compound & method & longitudinal speed of sound [km/s] \\
\hline
RbF (Fm-3m, polycrystal, rock salt) & experiment & 3.42 \\
Al (commercial-purity 2S-O) & experiment & 6.35 \\
Tl3VS4 (I-43m, cubic, along [110]) & experiment & 2.46 \\
Ba6Yb2Al4O15 (ceramic, about 95% dense ceramic, 298 K) & experiment & 4.883 \\
CaCO3 (calcite) & experiment & 6.4 \\
TiO2 (P42/mnm, rutile, along c) & experiment & 10.659 \\
UO2 (Fm-3m, fluorite, Hill average of measured single-crystal constants, 296 K) & experiment & 5.402 \\
Th & experiment & 2.849 \\
MnO (Fm-3m, rock salt, Hill average from single-crystal constants, 280 K) & experiment & 6.739 \\
Mg1.7Fe0.22SiH0.16O4 (Fd-3m, ringwoodite, hydrous, about 1 wt% H2O; isotropic average from moduli, 298 K) & experiment & 9.26 \\
SrO (Hill average of single-crystal elastic constants, 160 K) & experiment & 5.846 \\
Au (hard drawn, isotropic) & experiment & 3.24 \\
Ag & experiment & 3.83 \\
Nb (cubic, 0 K) & experiment & 5.122 \\
Mg (polycrystal, 293 K) & experiment & 5.78 \\
NaCl (along [111]) & experiment & 4.1 \\